In the laboratory, BaFe12O19 (K1) shows a magnetic anisotropy constant of 0.33 MJ/m³.

In the laboratory, BaFe12O19 (uniaxial, 298 K) shows a magnetic anisotropy constant of 0.32 MJ/m³.

According to lab measurements, Fe (cubic, K1, 298 K) has a magnetic anisotropy constant of 0.0481 MJ/m³.

According to lab measurements, Mn1.03Co0.019Fe1.94O4 (295 K) has a magnetic anisotropy constant of -0.00222 MJ/m³.

In the laboratory, Sm3Fe5O12 (Ia-3d, garnet, K1, 295 K) shows a magnetic anisotropy constant of -0.0017 MJ/m³.

In the laboratory, Mg0.25Fe2.75O4 (K1, 88 K) shows a magnetic anisotropy constant of 0.0014 MJ/m³.

In the laboratory, Fe0.105Co0.099Ni0.796 (K1; composition converted from mass %, 671 K) shows a magnetic anisotropy constant of -0.0002 MJ/m³.

According to lab measurements, MnAl (P4/mmm, film, L1_0, uniaxial Ku, on Cr10Ru90 buffer) has a magnetic anisotropy constant of 1.3 MJ/m³.